Ag₄Ge is a metallic conductor, and has no bandgap. Another example is Cs₂MgGe₃Se₈, with a bandgap of around 2.04 eV.